compound, source, superconducting temperature [K]
"Nb3Os (Pm-3n, A15)", experimental, 1.05
"Re0.71V0.29 (Pm-3n, A15)", experimental, 8.4